## FeSO4(H2O)6 (C2/c, ferrohexahydrite)
Measured results
density: 1.9 g/cm³